- NH4ClO2 (F5_4 type): unit cell (lab-measured) a = 6.32 Å
- La0.7Sr0.3MnO3 (film, pseudocubic, in-plane, 280 A film strained on (100) LaAlO3): unit cell (lab-measured) a = 3.832 Å
- K2MgCa2(SO4)4(H2O)2 (polyhalite): unit cell (lab-measured) a = 11.69 Å, b = 16.33 Å, c = 7.6 Å
- Th0.7Nd0.3O1.85 (Fm-3m, fluorite): unit cell (lab-measured) a = 5.599 Å
- Lu2Fe17 (P63/mmc, hexagonal): unit cell (lab-measured) a = 8.395 Å, c = 8.293 Å
- Ca6Si6O17(OH)2 (xonotlite, monoclinic): unit cell (lab-measured) a = 17.029 Å, b = 7.356 Å, c = 7.007 Å
- Co2.69Fe0.31O4 (Fd-3m, spinel, Co-rich phase after spinodal decomposition, composition from Vegard's law, 298 K): unit cell (lab-measured) a = 8.128 Å
- Na2Zn2TeO6 (orthorhombic supercell, supercell indexing of weak extra reflections): unit cell (lab-measured) a = 5.27 Å, b = 9.144 Å, c = 11.29 Å
- Ag2FeSnS4 (hocartite): unit cell (lab-measured) a = 5.74 Å, c = 10.96 Å
- Bi0.8Dy0.2FeO3 (ceramic, orthorhombic Pnma, nominal composition, coexists with 19% R3c phase): unit cell (lab-measured) a = 5.401 Å, b = 7.782 Å, c = 5.59 Å
- Ba8Ga16Ge30 (Pm-3n, Na8Si46-type clathrate): unit cell (lab-measured) a = 10.767 Å
- Si3N4 (Fd-3m, γ (cubic spinel)): unit cell (lab-measured) a = 7.734 Å
- MnP4 (triclinic 2-layer (2L), 298 K): unit cell (lab-measured) c = 5.836 Å
- TmTiO3 (orthorhombic): unit cell (lab-measured) a = 5.306 Å, b = 5.647 Å, c = 7.607 Å
- K8(UO2)2O6: unit cell (lab-measured) a = 6.474 Å, b = 9.698 Å, c = 6.344 Å
- Ti2SnC (P63/mmc): unit cell (lab-measured) a = 3.16 Å, c = 13.68 Å